Laboratory data

In the laboratory, Gd (300 K) shows a heat capacity of 36 J/(mol K). According to lab measurements, Cu0.71Zn0.29 (273 K) has a heat capacity of 25 J/(mol K). In the laboratory, Mg (standard conditions) shows a heat capacity of 25 J/(mol K). In the laboratory, C (diamond, given as Cv, 300 K) shows a heat capacity of 6.1 J/(mol K). In the laboratory, Fe3O4 (magnetite, 293 K) shows a heat capacity of 148 J/(mol K). In the laboratory, Fe (polycrystal, ingot iron, 99.9+% Fe, 273 to 373 K) shows a heat capacity of 25 J/(mol K). According to lab measurements, ZnTe (sphalerite, 298 K) has a heat capacity of 51 J/(mol K). According to lab measurements, RbCl (Fm-3m, rock salt, 298 K) has a heat capacity of 52 J/(mol K). According to lab measurements, Sb4O6 (rhombic, 298.15 K) has a heat capacity of 206 J/(mol K). According to lab measurements, SiO2 (amorphous, 300 K) has a heat capacity of 48 J/(mol K). In the laboratory, Nd (298 K) shows a heat capacity of 27 J/(mol K). In the laboratory, Ca(H2PO4)2(H2O) (298 K) shows a heat capacity of 259 J/(mol K). In the laboratory, CaCl2 (298 K) shows a heat capacity of 73 J/(mol K). According to lab measurements, Tb (P63/mmc, alpha, hcp, 298 K) has a heat capacity of 29 J/(mol K). In the laboratory, Tb (293 K) shows a heat capacity of 29 J/(mol K). According to lab measurements, S (rhombic, 288 to 369 K) has a heat capacity of 24 J/(mol K). According to lab measurements, Cd (hcp) has a heat capacity of 26 J/(mol K). According to lab measurements, Nd2O3 (298.13 K) has a heat capacity of 110 J/(mol K). According to lab measurements, CrCl2 (298 K) has a heat capacity of 71 J/(mol K). According to lab measurements, Al2S3 (298 K) has a heat capacity of 105 J/(mol K). In the laboratory, Eu2(SO4)3(H2O)8 (powder, 295.23 K) shows a heat capacity of 606 J/(mol K). In the laboratory, P3N5 (298 K) shows a heat capacity of 149 J/(mol K). In the laboratory, C (diamond, 298 K) shows a heat capacity of 6.2 J/(mol K). In the laboratory, Eu2O3 (monoclinic) shows a heat capacity of 122 J/(mol K). In the laboratory, BP (F-43m, zincblende, 298.15 K) shows a heat capacity of 30 J/(mol K). According to lab measurements, Cr (273 K) has a heat capacity of 23 J/(mol K). In the laboratory, Cr (mean over 0-100 C, 273 to 373 K) shows a heat capacity of 23 J/(mol K). According to lab measurements, Al2O3 (α, lightly Cr-doped (ruby), 300 K) has a heat capacity of 80 J/(mol K). According to lab measurements, Pb (293 to 373 K) has a heat capacity of 26 J/(mol K). According to lab measurements, Be (mean over range, 273 to 373 K) has a heat capacity of 18 J/(mol K). According to lab measurements, Fe0.879Si0.121 (polycrystal, rapidly quenched, 6.5 wt% Si, 304 K) has a heat capacity of 28 J/(mol K). According to lab measurements, Be (approximate, constant pressure) has a heat capacity of 18 J/(mol K).